Experimental results

Experiments find that SbNbO4 (at 589 nm, stibiocolumbite, greatest principal value) has a refractive index of 2.4588.
Experiments find that RbH2AsO4 (at 546 nm, along c) has a refractive index of 1.52.
Experiment gives Ca2Mg0.6Al0.8Si1.6O7 (at 589 nm, melilite, in the basal plane) a refractive index of 1.648.
Experiment gives Pd (at 550 nm) a refractive index of 1.8.
Experiments find that MgSiO3 (at 589 nm, clinoenstatite, single value) has a refractive index of 1.66.
Experiments find that HfOCl2(H2O)8 (at 589 nm, in the basal plane, 298 K) has a refractive index of 1.557.
Experiments find that Cu2(OH)(AsO4) (at 589 nm, olivenite, least principal value) has a refractive index of 1.772.
Experiments find that CdS (at 1150 nm, hexagonal (6mm), along c) has a refractive index of 2.336.
Experiment gives Na0.8Ca0.2Al1.2Si2.8O8 (at 589 nm, plagioclase (oligoclase), least principal value) a refractive index of 1.538.
Experiments find that Tl2Mn(SO4)2(H2O)6 (P21/c, at 656.3 nm, schönite type, middle principal value, 298 K) has a refractive index of 1.596.
Experiments find that Na0.227Ca0.763K0.01Al1.763Si2.237O8 (at 589 nm, bytownite, natural, least principal value) has a refractive index of 1.5657.
Experiments find that Ca5(SiO4)2SO4 (Pnma, ternesite, natural mineral, greatest principal value) has a refractive index of 1.64.
Experiments find that KI (at 546.1 nm, cubic, 298 K) has a refractive index of 1.6731.
Experiment gives Pb3MgNb2O9 (Pm-3m, at 633 nm, cubic perovskite, 298 K) a refractive index of 2.56.
Experiments find that MnO(OH) (manganite, middle principal value) has a refractive index of 2.24.
Experiments find that NaAlSi3O8 (at 589 nm, albite, mineral) has a refractive index of 1.53.
Experiments find that SnO2 (at 589 nm, cassiterite, least principal value) has a refractive index of 2.006.
Experiment gives Na2HAsO4(H2O)7 (single listed value) a refractive index of 1.4658.
Experiments find that ZnS (transparent region) has a refractive index of 2.5.
Experiments find that SiO2 (amorphous, at 3706.7 nm, fused silica, 300 K) has a refractive index of 1.3994.
Experiment gives NaSiPrO4 (at 589 nm, in the basal plane) a refractive index of 1.889.
Experiment gives ThO2 (film, at 550 nm, e-beam evaporated) a refractive index of 1.8.
Experiment gives As40S60 (amorphous, film, at 632.8 nm, before light exposure) a refractive index of 2.458.
Experiments find that Al2(PO4)(VO4)(H2O)8 (P2/m, at 589 nm, schoderite, greatest principal value) has a refractive index of 1.566.
Experiment gives Cu2(UO2)2V2O9(H2O)10 (at 589 nm, sengierite, greatest principal value) a refractive index of 1.97.
Experiments find that Al2SiO4F2 (at 589 nm, topaz, natural, greatest principal value) has a refractive index of 1.62.
Experiments find that Tl2Mn(SeO4)2(H2O)6 (at 589 nm, middle principal value) has a refractive index of 1.6429.
Experiments find that NaNO2 (at 589 nm, least principal value) has a refractive index of 1.34.
Experiments find that (UO2)2(SO4)2(H2O)5 (P21/c, at 589 nm, shumwayite, middle principal value) has a refractive index of 1.588.
Experiments find that (NH4)0.635K0.365Al(SO4)2(H2O)12 (at 527 nm) has a refractive index of 1.4617.
Experiment gives CaAl12O19 (at 589 nm, β-alumina, greatest principal value) a refractive index of 1.757.
Experiments find that Ca2B6O11(H2O)5 (at 486 nm, colemanite, least principal value) has a refractive index of 1.5921.